| compound | density [g/cm³], measured |
|---|---|
| Co (cubic) | 8.79 |
| K2Pb(SO4)2 (R-3m, palmierite, specific gravity) | 4.33 |